Q: What density has been measured for TiB2 (ceramic, hot pressed)?
A: 4.51 g/cm³.

Q: What density has been measured for Al (EC grade conductor aluminum, 293 K)?
A: 2.703 g/cm³.

Task: give the experimental result for Tb2Mo7O24(H2O)8.
Answer: density 3.681 g/cm³

Task: give the experimental result for CsZnTmSe3 (orthorhombic, calculated from lattice parameters, 153 K).
Answer: density 5.711 g/cm³